{"formula": "FeSO4(H2O)7 (at 589 nm, melanterite, greatest principal value, 298 K)", "source": "lab-measured", "refractive index": 1.486}
{"formula": "KBr (at 14000 nm)", "source": "lab-measured", "refractive index": 1.515}
{"formula": "NH4NO3 (Pnma, at 589 nm, orthorhombic, stable 32 to 84 C, greatest principal value)", "source": "lab-measured", "refractive index": 1.6}
{"formula": "MgPt(CN)4(H2O)7 (at 656 nm, tetragonal, in the basal plane)", "source": "lab-measured", "refractive index": 1.5585}